formula, source, bulk modulus [GPa]
"Pt (isothermal, from equation-of-state fit, 300 K)", measured, 277
"NaF (Fm-3m, rocksalt, 293 K)", measured, 46.5
"RbCl (Fm-3m, rock salt, isothermal, from single-crystal elastic constants, 300 K)", measured, 15.35
"GaN (Fm-3m, rock salt, high-pressure phase, bulk sample)", measured, 208
"Cu (extrapolated to 0 K, 0 K)", measured, 139
"K0.25Rb0.75Cl (Fm-3m, rock salt, adiabatic, 300 K)", measured, 16.49
"SiC (P63mc, 4H, 300 K)", measured, 220
"C (Fd-3m, diamond, adiabatic, 250.2 K)", measured, 443.4